Laboratory data

[measured] CaO (cubic, free lime in cement clinker): density = 3.3 g/cm³